## SiO2 (ITQ-3 zeolite, pure-silica zeolite, mean linear, 323 to 773 K)
Measured results
linear thermal expansion coefficient: -11.4 10⁻⁶/K